formula & method & refractive index \\
\hline
FeCr2O4 (at 589 nm, chromite) & experiment & 2.16 \\
BaAl2Si6O16(H2O)5 (P21/m, at 589 nm, Ba analog of brewsterite, natural, Italy, slightly impure, least principal value) & experiment & 1.514 \\
Al2SiO5 (Pnma, at 589 nm, sillimanite, least principal value) & experiment & 1.657 \\
Bi12GeO20 (at 510 nm, body-centered cubic, 298 K) & experiment & 2.55 \\
Ca4Al6O12SO4 (Pcc2, at 589 nm, ye'elimite, optically isotropic) & experiment & 1.569 \\
CaMnSiO4 (Pnma, at 589 nm, glaucochroite, olivine type, synthetic, middle principal value) & experiment & 1.723 \\
YAlO3 (orthorhombic perovskite, Pbnm, laser-doped, along b) & experiment & 1.923 \\
Tl2SeO4 (Pnma, at 589 nm, orthorhombic, least principal value) & experiment & 1.9493 \\
Te (mean value) & experiment & 5.3 \\
ZnS (at 633 nm, β) & experiment & 2.35 \\
Ca2Mg5Si8O22(OH)2 (C2/m, at 589 nm, tremolite, greatest principal value) & experiment & 1.634 \\
Si (film, at 1550 nm, polycrystalline) & experiment & 3.5 \\
TeO2 (at 589 nm, tetragonal, along c) & experiment & 2.4295 \\
BaTiO3 (at 589 nm, tetragonal, in the basal plane, 298 K) & experiment & 2.4405 \\
ZnCO3 (R-3c, at 589 nm, smithsonite, mean of the principal indices) & experiment & 1.73 \\
SrHPO4 (at 589 nm, orthorhombic, greatest principal value) & experiment & 1.625 \\
SiO2 (at 1.22364e+06 nm, quartz, at 245 GHz, in the basal plane, 298 K) & experiment & 2.1059 \\
Ag (film, at 330 nm) & experiment & 0.282 \\
AsS (at 589 nm, realgar, least principal value) & experiment & 2.53 \\
CaSiO3 (at 589 nm, wollastonite, middle principal value) & experiment & 1.639 \\
KAlSi3O8 (at 589 nm, microcline (triclinic, ordered), greatest principal value) & experiment & 1.521 \\
Na6Be6Si14O37 (at 589 nm, greatest principal value) & experiment & 1.545 \\
MnCO3 (at 589 nm, rhodochrosite, natural mineral, in the basal plane) & experiment & 1.816 \\
Be3Al2Si6O18 (at 589 nm, beryl (aquamarine), least principal value) & experiment & 1.57 \\